Laboratory data

According to lab measurements, YbMnO2.93 (P63cm, hexagonal, LuMnO3 type, prepared at 1400 °C, air-quenched) has a unit cell of a = 6.059 Å, c = 11.36 Å.